Reported measurements

compound & method & longitudinal speed of sound [km/s] \\
\hline
GaAs (along [100]) & experiment & 4.7 \\